Measured properties

compound & method & static permittivity \\
\hline
MgO (microwave to millimetre-wave) & experiment & 9.7 \\
InAs (300 K) & experiment & 15 \\
Na2HAsO4(H2O)12 (along c) & experiment & 5.3 \\
ZnCO3 (smithsonite, at 10 GHz, along c, 290 to 295 K) & experiment & 9.4 \\
AgGaTe2 (I-42d, chalcopyrite, in the basal plane) & experiment & 15 \\
BaNd2Ti4O12 (ceramic, at 1 MHz) & experiment & 85 \\
Pb0.85Sr0.15ZrO3 (ceramic, orthorhombic perovskite, approximate value) & experiment & 81 \\
SiO2 (α-quartz, clamped, constant strain, along c) & experiment & 4.6 \\
Li2Mg3TiO6 (ceramic, rock salt, microwave frequency) & experiment & 15 \\
Ge (at 900 GHz, 298 K) & experiment & 16 \\
PbZr0.51Ti0.47Li0.005Nb0.015O3 (ceramic, poled, eps33 at constant stress) & experiment & 1800 \\
Bi0.49Gd0.01Na0.5TiO3 (ceramic, rhombohedral, at 100 kHz, 298 K) & experiment & 1120 \\
LaAlO3 (amorphous, film, at 1 MHz, MOCVD film on Pt) & experiment & 25 \\
La2O3 (film, grown by PVD) & experiment & 27 \\
Ga2O3 & experiment & 9.9 \\
Zn1.55Ti0.1375Zr0.4125Fe0.9O4 (β) & experiment & 38 \\
CaCO3 (R-3c, calcite, at 1 kHz, along c, 293 K) & experiment & 8 \\
AlPO4 (clamped, along c) & experiment & 4.5 \\
CaZn0.01Ti0.99O3 (Pnma, ceramic, orthorhombic perovskite, microwave, sintered at 1250 C, oxygen-deficient) & experiment & 158 \\
TlCl (at 2 MHz) & experiment & 32 \\
GdScO3 (amorphous, film, approximate, same value for all three scandates) & experiment & 22 \\
Ca0.5La0.5Zn0.25Ti0.75O3 (ceramic, perovskite, at microwave frequency) & experiment & 50 \\
Al2O3 (R-3c, ceramic, α, 99.5% pure, 3.87 g/cm3, at 10 GHz, 298 K) & experiment & 9.7 \\
PbMg0.2233Nb0.4467Ti0.33O3 (poled, free (constant stress), along poling axis, along c) & experiment & 8200 \\
DyAlO3 (ceramic, at 10 GHz) & experiment & 18 \\
ZnS (P63mc, wurtzite, along c, 300 K) & experiment & 9.6 \\
Al2O3 (R-3c, ceramic, α, 99% alumina ceramic, 298 K) & experiment & 9.6 \\
ZnO (for longitudinal acoustic mode, 300 K) & experiment & 8.8 \\
Ba2La3Ti3NbO15 (at microwave frequency) & experiment & 43 \\
Al2O3 (ceramic, at 220 GHz, 99.5% alumina) & experiment & 10 \\
BaTiO3 (unclamped, at 100 kHz, along c, 298 K) & experiment & 150 \\
LiNbO3 (along 36° rotated Y) & experiment & 39 \\